In the laboratory, Gd5Si4 (orthorhombic) shows a Curie temperature of 336 K.
In the laboratory, (Fe70Ni30)97Mo3 shows a Curie temperature of 320 K.
According to lab measurements, Ni0.8Zn0.2Fe2O4 (Fd-3m, spinel) has a Curie temperature of 768 K.
According to lab measurements, CePt (approximate) has a Curie temperature of 6 K.
According to lab measurements, La0.603Sm0.067Pb0.33MnO3 has a Curie temperature of 341 K.
According to lab measurements, Gd5Ge2Si1.54Sn0.46 has a Curie temperature of 218 K.
In the laboratory, Rh2CoSn shows a Curie temperature of 457 K.
According to lab measurements, Ni2MnIn (Fm-3m, L2_1, approximate, at 500 Oe) has a Curie temperature of 320 K.
In the laboratory, Gd5Si2Ge2 (polycrystal, on cooling, first-order magnetostructural transition) shows a Curie temperature of 271 K.
In the laboratory, EuSe (ferromagnetic phase below an antiferromagnetic one) shows a Curie temperature of 2.8 K.
According to lab measurements, Y2Fe14BH3 has a Curie temperature of 662 K.
In the laboratory, Dy (P63/mmc, hcp, helical to ferromagnetic transition) shows a Curie temperature of 85 K.